formula	band gap (experimental) [eV]
RbCuTeS3	1.95
ZnS (298 K)	3.8
TlPbI3 (perovskite-like)	2.3
ZnO (298 K)	3.5